Values from experiment

(NH4)2Zn(SO4)2(H2O)6 (at 589 nm, middle principal value) was studied experimentally, and its refractive index equals 1.493.